Experimental results

Experiments find that Ca2SiO4 (293 K) has a density of 3.28 g/cm³.
Experiment gives Fe3Al2(SiO4)3 (almandine, listed as specific gravity) a density of 4.3 g/cm³.